Reported measurements

- Ca2B6O11(H2O)5: ferroelectric Curie temperature (experimental) 266 K
- Ba2.18Li0.64Nb5O15 (tungsten bronze): ferroelectric Curie temperature (experimental) 863 K
- Ni3B7O13I (boracite, improper ferroelectric, cubic to orthorhombic on cooling): ferroelectric Curie temperature (experimental) 64 K
- PbTiO3 (perovskite, approximate): ferroelectric Curie temperature (experimental) 780 K